Reported measurements

| composition | activation energy of ionic conduction [kJ/mol], measured |
|---|---|
| NaAlSi3O8 (powder, high albite, cold-pressed powder, 10 kHz, made by dry heating, ionic mechanism favoured but not proven, 673 to 1173 K) | 68 |
| (ZrO2)0.85(Nd2O3)0.15 (for O) | 104 |